Q: What thermal conductivity has been measured for Mo (Im-3m, bcc, 293 K)?
A: 145 W/(m K).

Task: give the experimental result for MoSi2 (I4/mmm, C11b).
Answer: thermal conductivity 58.9 W/(m K)

Q: What thermal conductivity has been measured for Ni0.76Al0.24 (900 K)?
A: 33.13 W/(m K).

Task: give the experimental result for Si3N4 (ceramic, β, textured tape-cast, along grain alignment, 0.5 mol% Y2O3 + 0.5 mol% Nd2O3 additives, along x).
Answer: thermal conductivity 138 W/(m K)

Q: What thermal conductivity has been measured for NaCl (grown from melt, 83 K)?
A: 34.3 W/(m K).

Q: What thermal conductivity has been measured for GeTe (polycrystal, 7.8e+20 carriers per cm³, rhombohedral, lattice part, 298 K)?
A: 3.37 W/(m K).

Q: What thermal conductivity has been measured for C (Fd-3m, diamond, type IIa, 80 K)?
A: 12000 W/(m K).

Q: What thermal conductivity has been measured for Zn (polycrystal, redistilled, cast, 123 K)?
A: 115.8 W/(m K).

Q: What thermal conductivity has been measured for SiC (ceramic, α, sintered with C and B additives, 98.1% dense, 1773.15 K)?
A: 26 W/(m K).

Task: give the experimental result for Sn (white, 400 K).
Answer: thermal conductivity 62 W/(m K)

Q: What thermal conductivity has been measured for Cd (173.15 K)?
A: 96.529 W/(m K).

Task: give the experimental result for SnFe3Co5Sb24 (polycrystal, n-type, nanograined, ball-milled and hot-pressed, 298 K).
Answer: thermal conductivity 1.5 W/(m K)

Q: What thermal conductivity has been measured for CaO (ceramic, corrected to zero porosity, 373 K)?
A: 15.2 W/(m K).

Q: What thermal conductivity has been measured for Cu0.581Ni0.419 (373 K)?
A: 23.4 W/(m K).

Q: What thermal conductivity has been measured for H2O (ice, 173 K)?
A: 3.49 W/(m K).

Q: What thermal conductivity has been measured for CoSn1.5Te1.5 (R-3, ternary skutterudite, rhombohedral, 300 K)?
A: 0.6 W/(m K).

Q: What thermal conductivity has been measured for Al2O3 (ceramic, typical technical grade)?
A: 32 W/(m K).

Q: What thermal conductivity has been measured for LiH (in inert gas, 323 K)?
A: 7.79 W/(m K).

Q: What thermal conductivity has been measured for Cu0.71Zn0.29 (290 K)?
A: 109 W/(m K).

Q: What thermal conductivity has been measured for MnSi1.72 (along [001], 293 K)?
A: 1.8 W/(m K).

Q: What thermal conductivity has been measured for (BaTiO3)93(Mn2Nb2O7)7 (solid solution, defect perovskite, 303 K)?
A: 0.795 W/(m K).

Task: give the experimental result for Mg (highest-purity specimen, 600 K).
Answer: thermal conductivity 149 W/(m K)

Q: What thermal conductivity has been measured for Sn17Zn7P22Br8 (298 K)?
A: 1.6 W/(m K).

Task: give the experimental result for CeO2 (ceramic, typical insulator ceramic).
Answer: thermal conductivity 12.1 W/(m K)

Q: What thermal conductivity has been measured for Li (298 K)?
A: 76 W/(m K).

Q: What thermal conductivity has been measured for HfO2?
A: 1.7 W/(m K).

Task: give the experimental result for KAlSi3O8 (polycrystal, microcline, average over crystal orientations, 298 K).
Answer: thermal conductivity 2.49 W/(m K)

Task: give the experimental result for Si3N4 (ceramic, hot-pressed, 298 K).
Answer: thermal conductivity 25 W/(m K)

Q: What thermal conductivity has been measured for SiO2 (amorphous, 300 K)?
A: 1.46 W/(m K).

Q: What thermal conductivity has been measured for LiMgPO4 (ceramic, tape sintered at 950 C)?
A: 7.1 W/(m K).

Task: give the experimental result for Tb (hcp, 293 K).
Answer: thermal conductivity 8.4 W/(m K)

Q: What thermal conductivity has been measured for LiH (in helium, 335 K)?
A: 7.28 W/(m K).